{"formula": "Ba0.9Ce0.1MnO3 (powder, 2H hexagonal perovskite, Mn 2p3/2, surface Mn(III) component; minor secondary phases present, for Mn)", "source": "experimental", "core-level binding energy [eV]": 641.4}
{"formula": "Al2O3 (film, 2p, oxide in AlOxNy film, for Al)", "source": "experimental", "core-level binding energy [eV]": 75.2}
{"formula": "LiCl (2s, for Cl)", "source": "experimental", "core-level binding energy [eV]": 270.7}
{"formula": "Ag (3p3/2, for Ag)", "source": "experimental", "core-level binding energy [eV]": 573.3}